Measured properties

- ZrB2 (P6/mmm, AlB2 type): resistivity (experimental) 10 μΩ cm
- Ce (200 K): resistivity (experimental) 67 μΩ cm